Al2O3 (R-3c, ruby, doped with 1.6e19 cm-3 Cr3+, 300 K) by measurement -> thermal conductivity 0.42 W/(cm K)
SrTiO3 (ceramic, sintered, 333.2 K) by measurement -> thermal conductivity 0.06 W/(cm K)
Cr (1000 K) by measurement -> thermal conductivity 0.653 W/(cm K)
GaN (P63mc, 2H wurtzite) by measurement -> thermal conductivity 2.5 W/(cm K)